SiC (ceramic, sintered, 873 K) | experimental | thermal conductivity 55 W/(m K)
Al2O3 (α) | experimental | thermal conductivity 25 W/(m K)